LaNi5H6 (for H) | experimental | activation energy of diffusion 249 meV
ZrMn2H2.45 (P63/mmc, C14, for H, 160 to 400 K) | experimental | activation energy of diffusion 150 meV